composition & method & unit cell \\
\hline
Lu3Co11B4 (P6/mmm, Ce3Co11B4 type, 298 K) & experiment & a = 4.982 Å, c = 9.867 Å \\
MnO2 (ramsdellite) & experiment & a = 4.533 Å \\
VC0.960O0.051 (formula from chemical analysis, 0.33 wt% free carbon) & experiment & a = 4.157 Å \\
UOTe (P4/nmm, PbFCl type) & experiment & a = 4.004 Å, c = 7.491 Å \\
Na6(AlSiO4)6 (P-43n, powder, sodalite, dehydrated form) & experiment & a = 9.122 Å \\
CuI (F-43m, zincblende) & experiment & a = 6.054 Å \\
Er(PO3)3 (monoclinic Pm form) & experiment & a = 10.943 Å, b = 6.971 Å, c = 9.67 Å \\
Ni0.961S (P63/mmc, powder, β, NiAs type, quenched from 485 °C) & experiment & a = 3.434 Å, c = 5.323 Å \\